HgGa2S4 (I-4) by measurement -> density 4.9 g/cm³
SiC (β, whiskers) by measurement -> density 3.19 g/cm³
FeCl2 (rhombohedral) by measurement -> density 3.16 g/cm³
BaAl2Si2O8 (celsian, typical value for natural mineral) by measurement -> density 3.25 g/cm³
Co2O3 (given as specific gravity) by measurement -> density 5.18 g/cm³
TiBr3 by measurement -> density 4.4 g/cm³
RbI (Fm-3m, NaCl structure, 295 K) by measurement -> density 3.5533 g/cm³
SrTiO3 (tausonite) by measurement -> density 5.12 g/cm³
Fe2SiO4 by measurement -> density 4.34 g/cm³
PbO2 (Pbcn, scrutinyite, X-ray density) by measurement -> density 9.867 g/cm³
MgCO3Mg(OH)2(H2O)3 (artinite, calculated from X-ray cell) by measurement -> density 2.039 g/cm³
Pb5(AsO4)3Cl (mimetite) by measurement -> density 7.28 g/cm³
Al2TiO5 (tielite (pseudobrookite type)) by measurement -> density 3.73 g/cm³
Cu3(SO3)2(H2O)2 by measurement -> density 3.6 g/cm³
ZrO2 (ceramic, tetragonal, guideline value, technical ceramic) by measurement -> density 6.1 g/cm³
Cu3ErS3 (P-3, trigonal) by measurement -> density 6.2 g/cm³
Na2Cu(SO4)2(H2O)2 (kroehnkite) by measurement -> density 2.92 g/cm³
PbVTeO5F (orthorhombic, calculated from X-ray cell) by measurement -> density 6.169 g/cm³
XeAsF11 (298 K) by measurement -> density 3.51 g/cm³
Cu (polycrystal, electrodeposited, fluoborate bath, fibrous) by measurement -> density 8.926 g/cm³
U3V2O14(H2O)6 (ferghanite) by measurement -> density 3.3 g/cm³
KSbS2 (C2/c, monoclinic) by measurement -> density 3.26 g/cm³
Ag3SbS3 (pyrargyrite, from specific gravity) by measurement -> density 5.85 g/cm³
CaSiO3 (powder, wollastonite, specific gravity, mineral filler) by measurement -> density 2.9 g/cm³